As measured, NH4Cl (solid) is found to have a pressure derivative of the bulk modulus of 5.3.